When SiO2 (amorphous, film) is measured, the thermal conductivity is 0.9 W/(m K).

Researchers measured Ag0.81In0.14Cd0.05 (15 mass% In, 5 mass% Cd, 673 K) and found that its thermal conductivity is 82 W/(m K).

When Fe3Al2Si3O12 (polycrystal, garnet (almandine), 298 K) is measured, the thermal conductivity is 3.31 W/(m K).

When SiO2 (amorphous, film, low-pressure CVD, density 2120 kg/m3, 298 K) is measured, the thermal conductivity is 0.88 W/(m K).

When Te (trigonal, in the basal plane, 273 K) is measured, the thermal conductivity is 2.08 W/(m K).

When Ga2O3 (β, undoped, along [-201], 298 K) is measured, the thermal conductivity is 15 W/(m K).

When Cu (high purity, 293 K) is measured, the thermal conductivity is 386 W/(m K).

Researchers measured FeO (wustite, 673 K) and found that its thermal conductivity is 8 W/(m K).

Researchers measured ThO2 (600 K) and found that its thermal conductivity is 6.58 W/(m K).

Researchers measured Al2O3 (ceramic, 99.9% alumina, 3.96 g/cm3, 673 K) and found that its thermal conductivity is 13.4 W/(m K).

When WC (hexagonal) is measured, the thermal conductivity is 121.42 W/(m K).

Researchers measured Si (solid at melting point, 1683 K) and found that its thermal conductivity is 25 W/(m K).

Researchers measured Re and found that its thermal conductivity is 48 W/(m K).

When Si (Fd-3m, diamond cubic, 1500 K) is measured, the thermal conductivity is 23 W/(m K).

When TiO2 (ceramic, 0% porosity, 1273 K) is measured, the thermal conductivity is 3.3 W/(m K).

When Fe3O4 (magnetite, 298 K) is measured, the thermal conductivity is 4.15 W/(m K).